formula, source, linear thermal expansion coefficient [10⁻⁶/K]
"Ge (polycrystal, 723 to 1113 K)", lab-measured, 7.5
"B12As2 (powder, rhombohedral, along c, 298 to 1123 K)", lab-measured, 5.3
"CaSiO3 (α, 298 to 1273 K)", lab-measured, 11.18
"Au4V (disordered, quenched, 70 K)", lab-measured, 7.79
"BeO (ceramic, nominally 99.5% pure, 298 to 1273 K)", lab-measured, 8.9
"Pr (P63/mmc, α-La type (dhcp))", lab-measured, 6.79
HfO2, lab-measured, 6.5
AlN (hexagonal), lab-measured, 3.9